Laboratory data

In the laboratory, TeCl4 (against 125I in Cu source, for Te, 77 K) shows an isomer shift of 1.2 mm/s.
In the laboratory, AuBr3 (relative to Au/Pt source at 4.2 K, for Au, 4.2 K) shows an isomer shift of 0.18 mm/s.
According to lab measurements, Fe3Al0.5Si0.5 (relative to alpha-Fe; Fe with 7 Fe nearest neighbours (disorder component), for Fe, 298 K) has an isomer shift of 0.05 mm/s.
In the laboratory, Na2SnS3 (alpha, relative to BaSnO3 source at room temperature, for Sn, 77 K) shows an isomer shift of 1.15 mm/s.